formula & method & Vickers hardness [kgf/mm²] \\
\hline
HfO2 & experiment & 789 \\
PbF2 ((111) face) & experiment & 133 \\
Ta3B4 & experiment & 3350 \\
TaBe12 (ceramic, 298 K) & experiment & 720 \\
FeB (microhardness of phase grains in Fe-B alloy) & experiment & 1850 \\
Cr2O3 (ceramic, sintered) & experiment & 2915 \\
Zn (298 K) & experiment & 35 \\
TaC (fcc) & experiment & 1550 \\
Ti0.6Nb0.4 (annealed and quenched, read from smoothed curve) & experiment & 160 \\
TiC & experiment & 3000 \\
Cu (polycrystal, electrodeposited, pyrophosphate bath, as deposited) & experiment & 92 \\
TiN (HV0.2, 0.2 kgf load) & experiment & 2450 \\
Ni & experiment & 100 \\
CrN (film, approximate, microhardness) & experiment & 1750 \\
Gd3Ga5O12 (Ia-3d, (111) face, garnet) & experiment & 1350 \\
Si3N4 (ceramic, alpha/beta phase ratio 40/60, field-assisted sintered, HV5) & experiment & 1930 \\
TiN0.96 (film, reactively sputtered, 50 gf load, 298 K) & experiment & 3170 \\
FeS2 (Pa-3, pyrite, corrected for load dependence) & experiment & 1785 \\
Si3N4 (ceramic) & experiment & 1400 \\
ZrC (microhardness, load-dependent, approximate guide value) & experiment & 2600 \\
UIn0.6Ni4.4 (F-43m, UNi5 type) & experiment & 638 \\
CrN (HV 0.05, 50 gf load) & experiment & 1100 \\
PdAsSe (kalungaite, 25 g load, natural mineral) & experiment & 438 \\
Ag0.789Mn0.211 & experiment & 58 \\
Cu0.986Be0.014 (0.2 wt% Be, before internal oxidation) & experiment & 40 \\
Cu12As4S13 (tennantite) & experiment & 338 \\
Ag3CuS2 & experiment & 25.6 \\
Cu (film, electrodeposited coating, microhardness) & experiment & 170 \\
TiC (ceramic, load 0.5 kg, hot-pressed, 298 K) & experiment & 2660 \\
Cu (polycrystal, pure copper made by powder metallurgy) & experiment & 53.5 \\
Co75Si15B10 (amorphous, metallic glass) & experiment & 910 \\
Al85Y10Ni5 (amorphous, 298 K) & experiment & 380 \\